Measured properties

- SnO2 (film, 3.5e+19 carriers per cm³, spatial ALD, H2O2 oxidant, 250 sccm carrier gas, oxygen-deficient): electron mobility (experimental) 3.8 cm²/(V s)
- Hg0.91Mn0.09Te (1.7e+16 carriers per cm³, optical mobility from free-carrier fit, 77 K): electron mobility (experimental) 92600 cm²/(V s)
- InP (5.7e+08 carriers per cm³, Fe-doped semi-insulating, as-grown, compensated, Hall, 298 K): electron mobility (experimental) 1500 cm²/(V s)
- GaAs (pure material, 300 K): electron mobility (experimental) 8500 cm²/(V s)
- PbTe (n-type doped, conductivity 1350 S/cm, 298 K): electron mobility (experimental) 1400 cm²/(V s)
- SiC (P63mc, 6H, lightly doped n-type epitaxial layer, in the basal plane, 298 K): electron mobility (experimental) 450 cm²/(V s)
- Si (Fd-3m, diamond, lattice mobility, 298 K): electron mobility (experimental) 1450 cm²/(V s)
- GaAs (2.8e+16 carriers per cm³, n-type, Bridgman-grown, mainly silicon contaminated, 300 K): electron mobility (experimental) 4320 cm²/(V s)
- SiC (1e+16 carriers per cm³, 6H, n-type, carriers field is donor concentration, along c): electron mobility (experimental) 60 cm²/(V s)
- Ga2O3 (C2/m, film, β, unintentionally doped, MOCVD-grown, Hall, 298 K): electron mobility (experimental) 150 cm²/(V s)
- GaAs (1e+14 carriers per cm³, n-type, liquid phase grown, 77 K): electron mobility (experimental) 95000 cm²/(V s)
- ZnO (film, 1.1e+17 carriers per cm³, n-type, grown at 40 mTorr oxygen on sapphire, Hall, 80 K): electron mobility (experimental) 10.7 cm²/(V s)
- CdGa2Se4 (I-4, defect chalcopyrite, 298 K): electron mobility (experimental) 33 cm²/(V s)
- ZnGa2O4 (spinel, n-type, melt-grown, approximate maximum, electron concentration above 1e19 cm-3, Hall): electron mobility (experimental) 100 cm²/(V s)
- ZnO (film, highest value, film grown near 1250 K on Mg0.15Zn0.85O buffer, Hall, 300 K): electron mobility (experimental) 440 cm²/(V s)
- Ge0.85Si0.15 (pure material, approximate): electron mobility (experimental) 500 cm²/(V s)
- InAs0.2P0.8 (film, n-type, 5e15 to 1e16 per cm3, single-crystal epitaxial film 50-150 um thick, 300 K): electron mobility (experimental) 3500 cm²/(V s)
- C (monolayer, graphene, epitaxial on V-doped 4H-SiC(0001), sheet density 2e12 cm-2, approximate, Hall, 20 K): electron mobility (experimental) 3600 cm²/(V s)
- In2O3 (film, 1.4e+20 carriers per cm³, Sn-doped 7 wt%, sol-gel dip-coated, fired in air at 500 C): electron mobility (experimental) 26 cm²/(V s)
- CdSe (lightly doped, 300 K): electron mobility (experimental) 600 cm²/(V s)
- ZnO (film, 6.7e+20 carriers per cm³, Sc-doped, 2.5 at.%, Hall): electron mobility (experimental) 30.1 cm²/(V s)
- InAs0.04Sb0.96 (film, 1.5e+15 carriers per cm³, n-type, melt epitaxy, graphite boat, peak value, Hall, 200 K): electron mobility (experimental) 100000 cm²/(V s)
- SiC (4H, n-type, N-doped about 1e17 cm-3, maximum over temperature, Hall, 100 K): electron mobility (experimental) 1000 cm²/(V s)
- ZnS (F-43m, zinc blende, n-type, heavily doped with Al and I, maximum value, Hall, 180 K): electron mobility (experimental) 300 cm²/(V s)
- AlAs (low-field): electron mobility (experimental) 300 cm²/(V s)
- Ge (8.1e+17 carriers per cm³, n-type, Sb-doped, Hall, 4.2 K): electron mobility (experimental) 660 cm²/(V s)
- In2O3 (film, Ti-doped, sputtered on soda-lime glass at 500 C, annealed at 500 C): electron mobility (experimental) 105 cm²/(V s)
- Ga0.927Ge0.073N0.877 (film, 3.2e+15 carriers per cm³, wurtzite, n-type, polycrystalline, sputtered at 90 W, Hall): electron mobility (experimental) 25 cm²/(V s)
- Ba8.02Ga10.1Al5.67Sn30.2 (I-43m, 4.6e+19 carriers per cm³, type-VIII clathrate, n-type, Hall, 300 K): electron mobility (experimental) 40.3 cm²/(V s)
- CdS (2e+18 carriers per cm³, n-type, Ga-doped, Hall, 298 K): electron mobility (experimental) 259 cm²/(V s)
- SiC (R3m, 15R, n-type, N-doped, annealed at 2300 C, 300 K): electron mobility (experimental) 500 cm²/(V s)
- Fe0.99Pt0.01Si2 (Cmce, polycrystal, 4.8e+20 carriers per cm³, β, n-type, sintered, about 95% dense, Hall, 300 K): electron mobility (experimental) 0.65 cm²/(V s)